Table 9. Band gap of some solids
Material	$E_g$ (eV)
B12Sc	0
yttrium scandium aluminum garnet (Y3Sc2Al3O12)	6.0
zinc(II) selenide	2.7
Tl2SiSe3	2.1